composition	diffusion prefactor D0 (experimental) [cm²/s]
Be (for Ag, along c, 923 to 1173 K)	0.43
Mo (for V, 1803 to 1998 K)	2.9
Fe (α, with ferromagnetic Q(1+0.133s^2), for Cr, 885 to 1174 K)	37
SiO2 (amorphous, film, phosphosilicate source, for P)	0.19
Au (for Au, 603 to 866 K)	0.027
Fe (gamma (fcc), for C)	0.23
TmPO4 (I41/amd, zircon structure, 3He, synthetic, for He)	8100
Ni (for Ti, 1400 to 1600 K)	0.86
Mo0.15Pd0.85 (chemical interdiffusion, for Mo, 1273 to 1873 K)	0.016
La (polycrystal, γ, for La, 1151 to 1183 K)	0.11
Fe (γ, 5.0 at% C, for C, 1023 to 1573 K)	0.1
Mo (bcc, for H)	0.0004
Ni75.9Al24.1 (Pm-3m, L1_2, for Ge)	1000
Si0.75Ge0.25 (unstrained, for Ge)	33
Fe (γ, for Ni, 1413 to 1673 K)	3
Si (neutral-defect contribution to intrinsic diffusivity, for Sb)	0.214
Al (for Au, 563 to 923 K)	2.2
Mo (bcc, for Mo)	0.5
Cr0.125Fe0.875 (polycrystal, for Cr, 1123 to 1693 K)	1.29
Mo (for C, 1773 to 2273 K)	0.034
Ti (Im-3m, β, for Cr, 1673 to 1923 K)	0.063
Cu0.92Zn0.08 (for Zn, 1073 K)	0.0776
Fe (Im-3m, polycrystal, α, for Cu, 923 to 1023 K)	0.47
Si (amorphous, film, a-Si:H, 14.9 at.% H, n-type, 1e-3 PH3/SiH4 in gas, for H)	0.00166
V (polycrystal, for Ti, 1623 to 2076 K)	34.1
ZrN0.96 (Fm-3m, polycrystal, rock-salt, for N, 2673 to 2873 K)	260
W (for Th, 2055 to 2500 K)	1.13
Th (beta, for C, 1713 to 1953 K)	0.022
Si0.8Ge0.2 (unstrained, for Ge)	6.6
Fe (Im-3m, polycrystal, α, for Ni, 873 to 953 K)	1.4
Si (interstitial Au, for Au)	0.00024
Si0.5Ge0.5 (unstrained, for Ge)	0.11